Values from experiment

(Fe0.40Ni0.60)75P16B6Al3 (amorphous) by measurement -> spin-wave stiffness 62 meV Å²
Fe0.65Ni0.35 (fcc, Invar, at 0 K, from T^3/2 law fit) by measurement -> spin-wave stiffness 110 meV Å²
Fe85Ni5Zr10 (amorphous) by measurement -> spin-wave stiffness 47 meV Å²